Values from experiment

Nb0.5Hf0.5 (polycrystal, bcc, cold-worked single-phase solid solution) by measurement -> unit cell a = 3.42 Å